| compound | elastic constant C11 [GPa], lab-measured |
|---|---|
| NaF (295 K) | 97 |
| NaCl (adiabatic, 298 K) | 49.4 |
| SiO2 (α-quartz) | 86.83 |
| K (300 K) | 3.7 |
| KNbO3 | 226 |
| HfV2 (Fd-3m, Laves C15, 200 K) | 128 |
| Mg2SiO4 (forsterite, 298 K) | 328.48 |
| SiO2 (β-quartz, 850 K) | 116 |
| BaMgF4 (293 K) | 104 |
| Al | 108.2 |
| Ti (P63/mmc, hcp, 4 K) | 176 |
| KBr (Fm-3m, NaCl type, 298 K) | 34.68 |
| KH2PO4 (tetragonal) | 74 |
| U (α, 298 K) | 214.7 |
| ZnS (cubic, 298 K) | 101 |
| Mg (hexagonal, 293 K) | 59.7 |